Researchers measured Cu (polycrystal, oxygen-free copper, 99.9%, typical wrought) and found that its heat capacity is 24 J/(mol K).

When PdTe2 (300.74 K) is measured, the heat capacity is 77 J/(mol K).

When B (listed as c_v, 293 K) is measured, the heat capacity is 11 J/(mol K).

Researchers measured Ca5Si6O17(H2O)3 (298 K) and found that its heat capacity is 596 J/(mol K).

When Ag2S (298.15 K) is measured, the heat capacity is 76 J/(mol K).

Researchers measured BeO (ceramic, 99.9% BeO) and found that its heat capacity is 26 J/(mol K).

When MgSiF6(H2O)6 (just below phase transition near 300 K, 298.07 K) is measured, the heat capacity is 432 J/(mol K).

When UO2SO4 (298.15 K) is measured, the heat capacity is 145 J/(mol K).

Researchers measured Al2F6(H2O)7 (mean over the temperature range, 288 to 326 K) and found that its heat capacity is 420 J/(mol K).

Researchers measured MgCl2(H2O)6 (295.8 K) and found that its heat capacity is 314 J/(mol K).

When KH (298 K) is measured, the heat capacity is 38 J/(mol K).

Researchers measured ICl (298 K) and found that its heat capacity is 55 J/(mol K).